Measured properties

| compound | static permittivity, experimental |
|---|---|
| SiO2 (amorphous, fused silica, at 10 GHz, 773 K) | 3.8 |
| NH4H2AsO4 (along c) | 12 |
| LiTaO3 (at 94 GHz, in the basal plane) | 42 |
| Li2TiO3 (ceramic, at microwave frequency) | 22 |
| MnWO4 (tensor component 33, 5 to 500 kHz, along x3 axis, 298 K) | 16 |
| CdSe (clamped, in the basal plane) | 9.3 |
| PbMg0.2233Nb0.4467Ti0.33O3 (film, clamped eps33, sputtered single-crystal film on SrTiO3/Si) | 1600 |
| BaTiO3 (ceramic, commercial piezoceramic grade, possibly modified) | 1150 |
| TiO2 (at 1 MHz, in the basal plane, 298 K) | 86 |
| KF (low temperature) | 5.1 |
| Ca(La0.875Nd0.125)4Ti4O15 (at microwave frequency) | 43 |
| Bi0.5Pb0.5Sm0.075Fe0.425Ti0.5O3 (ceramic, tetragonal perovskite, at 10 kHz, 298 K) | 503 |
| SiO2 (amorphous, film, reactively sputtered) | 4 |
| Pb2CoWO6 (approximate, 298 K) | 250 |
| CaMgSi2O6 (C2/c, diopside) | 10 |
| Pb3V2O8 (ceramic, approximate value, 298 K) | 30 |
| La0.6667TiO3 (ceramic, perovskite, at 1 MHz, approximate value) | 130 |
| Pb(Zr0.52Ti0.48)O3 (ceramic) | 1100 |
| ZnSe (extrapolated to 0 K, 0 K) | 8.8 |
| H2O (ice) | 86 |
| K0.5Bi0.5TiO3 (ceramic, perovskite, 91.2% dense, sintered at 1050 C, loss tangent 0.052, 298 K) | 690 |
| PbZr0.52Ti0.48O3 (film) | 1300 |
| SiO2 (at 30 MHz, 290 to 295 K) | 4.3 |
| La2Ti2O7 | 38 |
| SiO (amorphous, film, vacuum-deposited) | 6 |
| Ca0.7Sm0.3Ti0.7Ga0.3O3 (ceramic, at microwave frequency) | 51 |
| SiO2 (quartz, at 1 MHz, 298 K) | 4.5 |
| K0.47Na0.53NbO3 (clamped (constant strain), poled along pseudocubic [001], along c) | 211 |
| La3Nb0.5Ga5.5O14 (P321, langasite type, along a, 298 K) | 21 |
| La3Ga5SiO14 (langasite, along c) | 50 |
| La2O3 (amorphous, film, at 1 MHz, annealed at 900 C) | 16 |
| SrTiO3 (film, at 500 kHz, 320 nm layer-by-layer homoepitaxial film, maximum value, along [100], 40 K) | 1050 |